Experiment gives Ce (Im-3m, δ (bcc, A2), 1040 K) a unit cell of a = 4.103 Å.
Experiment gives Mn2B (orthorhombic, FeCrB type) a unit cell of a = 14.54 Å, b = 7.291 Å, c = 4.208 Å.
Experiment gives CsSc(SO4)2 (P321, powder, trigonal, anhydrous alum type) a unit cell of c = 8.682 Å.
Experiment gives Na3Pt4Ge4 (I-43m) a unit cell of a = 7.614 Å.
Experiment gives EuPt3 (Fd-3m, C15, arc-melted alloy of nominal RE:Pt 1:3) a unit cell of a = 7.722 Å.
Experiments find that TlFe3(SO4)2(OH)6 (dorallcharite, synthetic) has a unit cell of a = 7.329 Å.
Experiments find that Cu2ZnSe4Ge has a unit cell of a = 5.622 Å, c = 11.06 Å.
Experiment gives CuGaSe2 (I-42d, chalcopyrite) a unit cell of a = 5.614 Å.
Experiments find that Tl1.8Ba2CuO6 (I4/mmm, tetragonal Tl-2201, oxygen content 6+delta; 880 C/3 h in 1 atm O2) has a unit cell of a = 3.858 Å, c = 23.152 Å.
Experiment gives K3Ti(O2)F5 (Fm-3m, disordered cryolite) a unit cell of a = 8.836 Å.
Experiments find that BPS4 (α, orthorhombic) has a unit cell of a = 5.6 Å, b = 5.25 Å, c = 9.04 Å.
Experiment gives Mn2Os(CN)6(H2O)8 (monoclinic) a unit cell of a = 9.54 Å, b = 7.63 Å, c = 12.55 Å.
Experiment gives CeS (Fm-3m, NaCl type) a unit cell of a = 5.78 Å.
Experiments find that C (2H graphite) has a unit cell of a = 2.46 Å, c = 6.708 Å.
Experiment gives Cu9BiS6 (Fm-3m, face-centred cubic) a unit cell of a = 5.563 Å.
Experiment gives In (tetragonal) a unit cell of a = 3.26 Å, c = 4.96 Å.
Experiments find that CdSe (P63mc, wurtzite) has a unit cell of a = 4.309 Å, c = 7.034 Å.
Experiments find that Tm has a unit cell of a = 3.53 Å, c = 5.575 Å.
Experiments find that RbInSn2Se6 (trigonal) has a unit cell of a = 10.604 Å, c = 9.66 Å.
Experiment gives KNO3 (calcite type (NaNO3 structure), hexagonal cell, 401 K) a unit cell of a = 5.423 Å, c = 19.277 Å.
Experiments find that Fe2O3 (maghemite (γ), cubic inverse spinel with vacancies) has a unit cell of a = 8.35 Å.
Experiment gives NaMn2O4(H2O)1.5 (birnessite) a unit cell of a = 5.175 Å, b = 2.85 Å, c = 7.337 Å.
Experiments find that Cu2Al (distorted A3, orthorhombic D2h13) has a unit cell of a = 4.51 Å, b = 5.2 Å, c = 4.22 Å.
Experiment gives Tb(OH)3 (P63/m, hexagonal) a unit cell of a = 6.312 Å, c = 3.601 Å.